When HfC (298.15 K) is measured, the heat capacity is 34 J/(mol K).
Researchers measured CrSi2 (298.15 K) and found that its heat capacity is 64 J/(mol K).
Researchers measured Mg (mean over 0-100 C, 273 to 373 K) and found that its heat capacity is 25 J/(mol K).
When AlPO4 (α-quartz type, 298 K) is measured, the heat capacity is 93 J/(mol K).